Measured properties

By experiment, one obtains for PbCl2 (290 K) a density of 5.84 g/cm³.
Measurements on Mg3P2 yield a density of 2.02 g/cm³.
By experiment, one obtains for NiSO4(H2O)7 (P212121, morenosite) a density of 1.953 g/cm³.
By experiment, one obtains for Ca (Fm-3m, fcc, 293 K) a density of 1.53 g/cm³.